Experiments find that GdFe3 (R-3m, PuNi3 type, h3 site, relative to sodium nitroprusside, for Fe, 4.2 K) has an isomer shift of 0.3 mm/s.